Reported measurements

compound & method & Debye temperature [K] \\
\hline
Fe (isotropic continuum average, elastic) & experiment & 484 \\
CsCl (Pm-3m, CsCl structure, near 0 K, elastic, 0 K) & experiment & 168 \\
Be (298 K) & experiment & 1031 \\
As (from data near half the Debye temperature, calorimetric) & experiment & 275 \\
Er (at 0 K, calorimetric) & experiment & 176.9 \\
Be (fit where heat capacity is half the Dulong-Petit value, calorimetric) & experiment & 1000 \\
Ge (Fd-3m, diamond) & experiment & 348 \\
Cu50Zr50 (amorphous) & experiment & 231 \\
Nd & experiment & 152 \\
K (from heat capacity at T near half the Debye temperature, calorimetric) & experiment & 99 \\
C (graphite, from low-temperature T^3 term, calorimetric) & experiment & 421 \\
SnSe (Pnma, from measured mean sound velocity, elastic, 300 K) & experiment & 142 \\